Experiment gives ZnGa2S4 (I-4) a density of 3.7 g/cm³.
Experiments find that Na2CO3(H2O)10 (natron) has a density of 1.5 g/cm³.
Experiment gives Pu (monoclinic, 293 K) a density of 20 g/cm³.
Experiments find that NiP3 has a density of 4.2 g/cm³.
Experiments find that MnSeO4 (Pnma, β, ZnSO4 type) has a density of 4.1 g/cm³.
Experiment gives Ta (fiber or wire, from specific gravity) a density of 17 g/cm³.
Experiment gives Al2O3 (R-3c, ceramic, α, 99.9% alumina ceramic) a density of 4 g/cm³.
Experiment gives NaI (Tl-activated, small amount) a density of 3.7 g/cm³.